YAl₂Si₂ is a metallic conductor, and has no band gap.

YFe₂SiC has a band gap of 0 eV. It is a metal.